Values from experiment

[experimental] Tb1.2Cd: Curie temperature = 185 K
[experimental] Fe0.25Cr0.75 (approximate): Curie temperature = 170 K
[experimental] Fe75B10Si15 (amorphous): Curie temperature = 710 K
[experimental] Fe0.722Mn0.034Al0.244 (Fm-3m, DO3, ordered alloy): Curie temperature = 761 K
[experimental] Ba2FeMoO6 (perovskite): Curie temperature = 308 K
[experimental] YCo2.5Cu1.5B: Curie temperature = 164 K
[experimental] Ba2ScO3CoAs (polycrystal): Curie temperature = 32 K
[experimental] MnAs0.5Sb0.5 (P63/mmc, NiAs type): Curie temperature = 313 K
[experimental] UCu2As2 (P-3m1, CaAl2Si2 type): Curie temperature = 140 K
[experimental] Fe0.752Pt0.248: Curie temperature = 437 K
[experimental] Gd0.6Ho0.4Co5: Curie temperature = 1020 K
[experimental] ThFe10V2 (I4/mmm, ThMn12 type): Curie temperature = 515 K
[experimental] Ba0.5La0.5Fe12O19: Curie temperature = 705 K
[experimental] NdOs4Sb12 (Im-3, filled skutterudite): Curie temperature = 0.9 K
[experimental] Zn0.5Fe2.5O3.5F0.5: Curie temperature = 365 K
[experimental] CoNi3: Curie temperature = 920 K